formula	density (lab-measured) [g/cm³]
Ag3.95Ba4Ge2Te9 (orthorhombic, X-ray density)	6.198
Gd2(SeO4)3(H2O)8	3.31
Pb5Sb6S14 (triclinic)	5.86
K3AgSn3Se8 (tetragonal, calculated from X-ray cell)	4.592
CrSO4(H2O)7	1.7
Yb4O4Se3 (X-ray density)	8.78
Cu2NiSn3S8 (cubic, calculated from X-ray cell)	4.85
NiAsS (P213, gersdorffite, 299 K)	5.964
Ca10(PO4)6(OH)2 (hydroxyapatite, calculated density, synthetic)	3.156
K2ThO3 (monoclinic, Li2TiO3 type, experimental density)	5.4
GaP (cubic, 300 K)	4.138
KAl3Si3O10(OH)2 (muscovite, mean value for mineral)	2.79
Fe2Si7U3 (Cmmm, X-ray density)	8.6
Cs4Sn5S12 (orthorhombic)	3.27
FeOCl (Pmmn, X-ray density)	3.606
Pt0.798Ir0.202 (293 K)	21.7